{"formula": "La (P63/mmc, hcp, for La-La)", "source": "experimental", "bond length [Å]": 3.7}
{"formula": "Yb5As3 (P63/mcm, powder, Mn5Si3 type, Yb-rich composition, for Yb-As)", "source": "experimental", "bond length [Å]": 2.9}
{"formula": "Mn3SnC (cubic, low temperature, magnetically ordered phase, for Mn-Mn)", "source": "experimental", "bond length [Å]": 2.8}
{"formula": "YbS (Fm-3m, NaCl type (B1), for Yb-S)", "source": "experimental", "bond length [Å]": 2.8}
{"formula": "Fe3(PO4)2(H2O)4 (mean over PO4 tetrahedra, for P-O, 298 K)", "source": "experimental", "bond length [Å]": 1.5}
{"formula": "BP (F-43m, zincblende, from lattice constant, for B-P, 298 K)", "source": "experimental", "bond length [Å]": 2}
{"formula": "Gd2SiO5 (P21/c, RE Oxy A type, monoclinic, mean of seven, Gd(2) site, for Gd-O)", "source": "experimental", "bond length [Å]": 2.4}
{"formula": "Mg2SiO4 (Pnma, forsterite, Si-O(3) bond, for Si-O, 298 K)", "source": "experimental", "bond length [Å]": 1.6}
{"formula": "C (tetrahedral structure, for C-C)", "source": "experimental", "bond length [Å]": 1.5}
{"formula": "SeO2 (bridging O, chain structure, for Se-O)", "source": "experimental", "bond length [Å]": 1.8}
{"formula": "FeTiNdO5 (Pbam, average over square-pyramidal 4h site, shared by Fe and Ti, for Fe-O)", "source": "experimental", "bond length [Å]": 1.9}
{"formula": "K2Si4O9 (wadeite-type, six equal Si-O in SiO6 octahedron, for Si-O)", "source": "experimental", "bond length [Å]": 1.8}
{"formula": "Fe2SiO4 (Fd-3m, γ (spinel), average metal-oxygen distance, for Fe-O)", "source": "experimental", "bond length [Å]": 2.1}
{"formula": "Na3TaF8 (C2/c, mean of eight Ta-F distances, for Ta-F)", "source": "experimental", "bond length [Å]": 2}
{"formula": "Dy2Ti2O7 (Fd-3m, pyrochlore, nearest Dy-Dy distance, not a chemical bond, for Dy-Dy)", "source": "experimental", "bond length [Å]": 3.6}
{"formula": "BaVS3 (intrachain metal-metal distance, for V-V)", "source": "experimental", "bond length [Å]": 2.8}